Measured properties

- Cu (Fm-3m, (100) face, fcc): work function (experimental) 4.6 eV
- Au: work function (experimental) 5.47 eV
- Pt (fcc): work function (experimental) 5.48 eV
- V2O5: work function (experimental) 6.85 eV
- Al (approximate): work function (experimental) 4.3 eV
- Th: work function (experimental) 3.49 eV
- ZnO ((0001) face, cleaved at 200 K and annealed to 400-700 K): work function (experimental) 3.9 eV
- Ni (approximate, surface state affects value): work function (experimental) 4.91 eV
- Cu3N: work function (experimental) 5.06 eV